Measured properties

Experiments find that EuFeO3 (orthorhombic) has a unit cell of a = 5.37 Å. Experiment gives UAl2 (Fd-3m, Cu2Mg type (C15)) a unit cell of a = 7.8 Å. Experiments find that Mn2GeO4 (δ, Sr2PbO4 type, quenched from high pressure) has a unit cell of a = 5.26 Å, b = 9.27 Å, c = 2.95 Å. Experiment gives Cr5Si3 (P63/mcm, Mn5Si3 type, carbon-stabilised) a unit cell of a = 6.99 Å.